Values from experiment

B4C (abrasive grain) by measurement -> Knoop hardness 2800 kgf/mm²
ZnSe (cubic) by measurement -> Knoop hardness 100 kgf/mm²
Si (100 g load, average over orientations) by measurement -> Knoop hardness 1015 kgf/mm²
TiC by measurement -> Knoop hardness 2800 kgf/mm²
NaCl (along [110]) by measurement -> Knoop hardness 16 kgf/mm²
CdSe (300 K) by measurement -> Knoop hardness 44 kgf/mm²
SiO2 (quartz, load 500 g and over) by measurement -> Knoop hardness 820 kgf/mm²
Mo2C by measurement -> Knoop hardness 1660 kgf/mm²
WC (P-6m2, WC type, prism plane, indenter long diagonal along [0001], along [0001], 298 K) by measurement -> Knoop hardness 1000 kgf/mm²
TiC (face centered cubic, 773 K) by measurement -> Knoop hardness 1000 kgf/mm²
Y2O3 (ceramic, cubic, doped with 0.1 m% ThO2, 25 g load, within grains, density 5.00 g/cm3) by measurement -> Knoop hardness 510 kgf/mm²
TaB2 (100 g load) by measurement -> Knoop hardness 2600 kgf/mm²
SiO2 (quartz, 50 g load, along c) by measurement -> Knoop hardness 710 kgf/mm²
ZnSe by measurement -> Knoop hardness 115 kgf/mm²
NbC (Fm-3m, NaCl type, 100 g load, approximate) by measurement -> Knoop hardness 2000 kgf/mm²
SiC (CVD) by measurement -> Knoop hardness 2500 kgf/mm²